Values from experiment

Q: What formation enthalpy has been measured for BeO (bromellite, 298 K)?
A: -598.7 kJ/mol.

Task: give the experimental result for K4Fe(CN)6(H2O)3 (298 K).
Answer: formation enthalpy -1466.5 kJ/mol

Task: give the experimental result for CaAl2Si2O8 (hexagonal anorthite).
Answer: formation enthalpy -4222.6 kJ/mol

Task: give the experimental result for Pd(CN)2 (298 K).
Answer: formation enthalpy 218 kJ/mol

Task: give the experimental result for KH (Fm-3m, NaCl type, 298 K).
Answer: formation enthalpy -57.9 kJ/mol

Task: give the experimental result for CsH (298 K).
Answer: formation enthalpy -56.5 kJ/mol

Q: What formation enthalpy has been measured for LiOH (298 K)?
A: -487.8 kJ/mol.

Task: give the experimental result for UBrCl2 (298.15 K).
Answer: formation enthalpy -812.1 kJ/mol

Q: What formation enthalpy has been measured for GdCl3 (298 K)?
A: -1005.3 kJ/mol.

Q: What formation enthalpy has been measured for PbSO4 (anglesite, 298 K)?
A: -918.1 kJ/mol.

Task: give the experimental result for GaF3 (hexagonal).
Answer: formation enthalpy -1163 kJ/mol

Task: give the experimental result for LiF (298 K).
Answer: formation enthalpy -611.7 kJ/mol

Task: give the experimental result for La2(MoO4)3 (monoclinic).
Answer: formation enthalpy -4324 kJ/mol

Task: give the experimental result for Ce2O3 (hexagonal, 298.15 K).
Answer: formation enthalpy -1800 kJ/mol

Q: What formation enthalpy has been measured for UO2.33 (cubic, 298 K)?
A: -1142 kJ/mol.

Task: give the experimental result for NaClO4.
Answer: formation enthalpy -385 kJ/mol

Q: What formation enthalpy has been measured for Na2B4O7 (amorphous, glass form)?
A: -3256.6 kJ/mol.

Task: give the experimental result for Bi2(SeO3)3 (mean of two calorimetric determinations, 298.15 K).
Answer: formation enthalpy -1403.2 kJ/mol

Task: give the experimental result for LiF (cubic, 298 K).
Answer: formation enthalpy -612.1 kJ/mol

Q: What formation enthalpy has been measured for SrH2?
A: -177 kJ/mol.

Task: give the experimental result for Ag2S (β, 298 K).
Answer: formation enthalpy -29.4 kJ/mol

Task: give the experimental result for Na3UO4 (cubic, 298 K).
Answer: formation enthalpy -2023.8 kJ/mol

Q: What formation enthalpy has been measured for CdI2 (α, 298 K)?
A: -203 kJ/mol.

Task: give the experimental result for HgSe (α, third-law evaluation, uncertainty 20, 298.15 K).
Answer: formation enthalpy -57 kJ/mol

Q: What formation enthalpy has been measured for FeO (wuestite, 298.15 K)?
A: -272.04 kJ/mol.

Q: What formation enthalpy has been measured for Na2SiO3 (298 K)?
A: -1556.7 kJ/mol.

Q: What formation enthalpy has been measured for ZnS (hexagonal, 298.15 K)?
A: -206 kJ/mol.

Task: give the experimental result for ZnSO4(H2O) (298 K).
Answer: formation enthalpy -1304.5 kJ/mol

Task: give the experimental result for CaCl2(H2O)6 (trigonal).
Answer: formation enthalpy -2625 kJ/mol

Task: give the experimental result for Fe3O4 (cubic, 298 K).
Answer: formation enthalpy -1120.5 kJ/mol

Q: What formation enthalpy has been measured for Ca2Al2SiO7 (gehlenite, 298.15 K)?
A: -3981.7 kJ/mol.

Task: give the experimental result for BN (graphite type, 298 K).
Answer: formation enthalpy -253 kJ/mol